Measured properties

Experiment gives Zr4Co2N (Fd-3m, eta (filled Ti2Ni type)) a unit cell of a = 12.16 Å.
Experiments find that CuIn5S4Se4 (F-43m, film, sphalerite, cubic sphalerite subcell, spray pyrolysis) has a unit cell of a = 5.7 Å.
Experiments find that CaMn0.9Nb0.1O3 (powder, orthorhombic perovskite, slightly oxygen deficient, after calcining with YSZ at 950 C) has a unit cell of a = 5.33 Å, b = 7.51 Å, c = 5.31 Å.
Experiment gives Al4(OH)10SO4(H2O)15 (hydrobasaluminite) a unit cell of a = 14.91 Å, b = 9.99 Å, c = 13.64 Å.
Experiment gives FeZn10 (P63/mmc, δ1p) a unit cell of a = 12.79 Å, c = 57.22 Å.
Experiments find that BaZnF4 (BaZnF4 type) has a unit cell of a = 4.21 Å, b = 14.56 Å, c = 5.84 Å.
Experiment gives Pb(Zn0.0667Nb0.1333Zr0.4Ti0.4)O3 (ceramic, tetragonal perovskite, doped with 0.1 wt% CoCO3) a unit cell of a = 4 Å, c = 4.03 Å.
Experiments find that KCuF3 (I4/mcm, tetragonal perovskite, 295 K) has a unit cell of a = 5.86 Å, c = 7.85 Å.